Pb2GeS4 has a band gap of approximately 2.29 eV. Take the band gap of Cu2MgSnS4 to be 1.6 eV.